- SiC (298 K): thermal conductivity (measured) 430 W/(m K)
- Nb (Im-3m, bcc, 298 K): thermal conductivity (measured) 52.3 W/(m K)